compound & method & static permittivity \\
\hline
MgWO4 (component 11, at 5 to 500 kHz, 298 K) & experiment & 18 \\
Co(NH3)6Cl3 (at 1 MHz) & experiment & 7.31 \\
Pr0.2Gd0.8TiNbO6 (ceramic, microwave frequency) & experiment & 41.9 \\
BaTiO3 (along c) & experiment & 135 \\
TeO2 (ceramic, at 4 GHz) & experiment & 19.3 \\
(Pb0.35Ca0.65)(Ca0.33Nb0.67)O3 (ceramic, perovskite, at microwave frequencies, over 94% dense) & experiment & 51.45 \\
BaF2 & experiment & 7.32 \\
Li2SO4(H2O) (tensor component eps33, along c, 298 K) & experiment & 6.5 \\
H2O (ice, at 1000 Hz) & experiment & 86.4 \\
Al2O3 (sapphire, 1 kHz to 10 GHz, along c) & experiment & 11.5 \\
Ba2DyNbO6 (ceramic, microwave frequency) & experiment & 38.9 \\
(Mg0.7Zn0.3)0.95Co0.05TiO3 (ceramic, approximate, microwave frequency, sintered at 1200 C) & experiment & 20 \\
LaNbO4 (ceramic, at microwave frequency) & experiment & 20 \\
Sr4KLiNb10O30 (tetragonal tungsten bronze, along c) & experiment & 1200 \\
AgBr (Fm-3m) & experiment & 12.4 \\
SrGeO3 (powder, perovskite, approximate, powder compact, capacitance at 100 kHz, decompressed high-pressure phase) & experiment & 100 \\
ZnTe (F-43m, zincblende, 300 K) & experiment & 10.4 \\
CaSO4(H2O)2 (component 33, 298 K) & experiment & 10.3 \\
Ba3ZnTa2O9 (ceramic, perovskite, at 11 GHz) & experiment & 31 \\
KClO4 (at 2 MHz, 298 K) & experiment & 5.9 \\
Al2O3 (ceramic, at 10 GHz, sintered, 99.5% purity, 298 K) & experiment & 9.7 \\
(BaTiO3)0.9(YNbO4)0.1 (ceramic, tetragonal perovskite, at 100 Hz, 298 K) & experiment & 1600 \\
LiGaO2 (orthorhombic, clamped, along y) & experiment & 6 \\
Ba(NO2)2(H2O) (unclamped, along c) & experiment & 6.78 \\
LaAlO3 & experiment & 23 \\
Si3N4 (amorphous, film, thick film, MOCVD) & experiment & 7 \\
Mg2SiO4 (orthorhombic, along b) & experiment & 7.4 \\
AgNb0.52Ta0.48O3 (ceramic, at microwave frequency) & experiment & 415 \\
Al2O3 (film, at 1 kHz, evaporated film, 1.5 um thick) & experiment & 8.8 \\
Ta2O5 (film, orthorhombic, at 100 kHz, 100 nm thick, annealed at 750 C, (200) preferred orientation, 298 K) & experiment & 51.8 \\
LiNbO3 (small AC field, along c, 298 K) & experiment & 30 \\
BaTi0.95Ni0.05O3 (ceramic, microwave frequency, oxygen deficient) & experiment & 56 \\